The bandgap is 0 eV for Sr3Ir4Sn13 and 2.4 eV for K2Hg3Sn2S8.